Laboratory data

Researchers measured InP (F-43m, zincblende) and found that its heat capacity is 47 J/(mol K).